composition & method & bulk modulus [GPa] \\
\hline
FeS (Pnma, MnP type, high-pressure phase, fitted to 3.6-6.4 GPa data, 298 K) & experiment & 35 \\
SiO2 (amorphous) & experiment & 37 \\
KBr (298 K) & experiment & 16 \\
Mg2SiO4 (β (modified spinel), with K' = 4) & experiment & 166 \\
CaO (isothermal, 1200 K) & experiment & 92 \\
HgI2 (tetragonal, isothermal, Hill average from single-crystal constants, 293 K) & experiment & 15 \\
Dy2O3 (293 K) & experiment & 150 \\
Ca3Cr2Si3O12 (uvarovite, garnet, adiabatic, 298 K) & experiment & 162 \\
Ta (298 K) & experiment & 196 \\
Y3Al5O12 (Ia-3d, garnet) & experiment & 185 \\
Ca3Al2(SiO4)3 (Ia-3d, grossular garnet, adiabatic, isotropic average, 1300 K) & experiment & 153 \\
BaTe & experiment & 36 \\
TlBr (Pm-3m, CsCl type, adiabatic, 300 K) & experiment & 22 \\
Al63.5Cu24.5Fe12 (icosahedral quasicrystal, 298 K) & experiment & 143 \\
CaF2 (from single-crystal elastic constants, 298 K) & experiment & 84 \\
SiC (moissonite) & experiment & 227 \\